Reported measurements

formula	density (experimental) [g/cm³]
Pb5(VO4)3Cl (vanadinite, specific gravity of natural mineral)	6.88
BaPrSn2S6 (orthorhombic, calculated from X-ray cell)	4.896
Ca1.097Al21.94O34 (β-Al2O3)	3.224
FeS2 (pyrite)	5.018
CuCe3GeS7 (hexagonal, X-ray density from lattice parameters)	4.909
Fe (99.9+% purity)	7.87
Rb (cubic, 298 K)	1.56
Lu3Al5O12 (Ce- or Pr-doped)	6.7
Ni2P (hexagonal, theoretical density)	7.33
TaC (cubic, 293 K)	14.5
TaC (Fm-3m, NaCl type)	14.5
Ca(VO)Si4O10(H2O)4 (Cmc21, pentagonite, calculated from X-ray cell)	2.34
Au0.549Ag0.167Cu0.284	15.4
KF	2.5
Sb2O3 (pigment, from specific gravity)	5.75
HAl(UO2)4(PO4)4(H2O)16 (I4/mmm, sabugalite)	3.2
Er6MnGe2S14 (hexagonal, calculated from lattice parameters)	5.809
CdTl2SiTe4 (tetragonal)	7.075
PbS	7.597
Na8Eu2(Si2S6)2 (monoclinic, calculated from X-ray cell)	2.823
Cr0.33Ti0.67OF (P42/mnm, rutile, X-ray density)	4.27
Al2O3 (ceramic, microwave sintered, transparent, 0.05 wt% MgO)	3.97
Cu5Si (P4132, γ, β-Mn type)	7.94
Cs3GdBr6 (Ce-doped)	4.14